Experimental results

## SnS2 (298 K)
Measured results
heat capacity: 70 J/(mol K)

## Ce2(SO4)3 (298 K)
Measured results
heat capacity: 270.3 J/(mol K)

## Cu (Fm-3m, A1 (fcc), 298 K)
Measured results
heat capacity: 24.52 J/(mol K)

## ZnGa2S4 (smoothed values, 300 K)
Measured results
heat capacity: 164.6 J/(mol K)

## SbBr3 (298 K)
Measured results
heat capacity: 108 J/(mol K)

## HfC (zone-refined, 295.35 K)
Measured results
heat capacity: 37.28 J/(mol K)

## CoO (298.15 K)
Measured results
heat capacity: 55.06 J/(mol K)

## Ag (Fm-3m, fcc, 293 K)
Measured results
heat capacity: 25.6 J/(mol K)

## MgO
Measured results
heat capacity: 37 J/(mol K)

## HgS (red, 298 K)
Measured results
heat capacity: 50 J/(mol K)

## Al2O3 (ceramic, porosity below 2%, 293 K)
Measured results
heat capacity: 77 J/(mol K)

## Be (mean over 0 to 100 C, 273 to 373 K)
Measured results
heat capacity: 16 J/(mol K)

## K (Im-3m, bcc, 298 K)
Measured results
heat capacity: 29.5 J/(mol K)

## Cr2O3 (298 K)
Measured results
heat capacity: 118.7 J/(mol K)

## Ca (fcc)
Measured results
heat capacity: 25.2 J/(mol K)

## PtBr2 (298.15 K)
Measured results
heat capacity: 75.8 J/(mol K)